Values from experiment

Experiments find that H5IO6 (approximate) has a melting point of 130 °C.

Experiments find that Y3Al5O12 (garnet, Nd-doped, about 1%) has a melting point of 1970 °C.

Experiment gives ThSi (incongruent, approximate) a melting point of 1780 °C.

Experiment gives YC (incongruent) a melting point of 1950 °C.